{"formula": "Sr (film, at 404.6 nm, evaporated)", "source": "measured", "extinction coefficient": 1.28}
{"formula": "TiSi2 (at 6199 nm, C54, along b)", "source": "measured", "extinction coefficient": 20.833}
{"formula": "Cu0.735Ni0.265 (at 589.3 nm, composition converted from 25 wt% Ni)", "source": "measured", "extinction coefficient": 3.32}
{"formula": "Pt (at 488 nm)", "source": "measured", "extinction coefficient": 3.36}
{"formula": "As40S30Se30 (amorphous, film, at 632.8 nm, before light exposure)", "source": "measured", "extinction coefficient": 0.007}
{"formula": "Re (at 589 nm, abraded surface)", "source": "measured", "extinction coefficient": 3.55}
{"formula": "Cr (at 488 nm)", "source": "measured", "extinction coefficient": 3.3}
{"formula": "Al0.7Ga0.3As (at 206.6 nm, pseudo-optical function, no surface overlayer correction)", "source": "measured", "extinction coefficient": 2.426}